composition & method & unit cell \\
\hline
RbMnF3 (perovskite) & experiment & a = 4.25 Å \\